Laboratory data

Cd2Nb2O7 (near the Curie point) by measurement -> spontaneous polarisation 5 μC/cm²
BaTiO3 (not fully poled, 373 K) by measurement -> spontaneous polarisation 20 μC/cm²